Laboratory data

By experiment, one obtains for GaP (donor, P site, thermal ionization, extrapolated to infinite dilution, for Te) a defect level below the conduction band of 94.7 meV.
Measurements on CdTe (donor, Te site, for Cl) yield a defect level below the conduction band of 14.48 meV.
By experiment, one obtains for Si (donor, neutral, symmetry lower than tetrahedral, for S-related complex) a defect level below the conduction band of 188 meV.
By experiment, one obtains for Si (double donor, 0/+, isolated, ground state 1s(A1), for S) a defect level below the conduction band of 318.4 meV.